Measured properties

Experiment gives NiSe (mäkinenite (γ)) a density of 7.22 g/cm³. Experiment gives Tc (293 K) a density of 11.487 g/cm³. Experiment gives Y3Ga5O12 (garnet, 298 K) a density of 5.79 g/cm³. Experiments find that ZrO2 (tetragonal, given as specific gravity; phase stable above 1010 C) has a density of 6.1 g/cm³. Experiments find that Li2S (given as specific gravity) has a density of 1.66 g/cm³. Experiment gives YB4 (tetragonal, theoretical density) a density of 4.36 g/cm³. Experiments find that CaAl2Si2O8 (P-1, anorthite, specific gravity) has a density of 2.76 g/cm³. Experiments find that LiBr (Fm-3m, rock salt, X-ray density, 295 K) has a density of 3.47 g/cm³. Experiments find that Pb11Sb13S32 (disulfodadsonite, triclinic, X-ray density) has a density of 5.898 g/cm³. Experiment gives SiO2 (tridymite) a density of 2.25 g/cm³. Experiment gives CaCO3(H2O) (monohydrocalcite) a density of 2.43 g/cm³. Experiment gives Co (printed as specific gravity) a density of 8.71 g/cm³.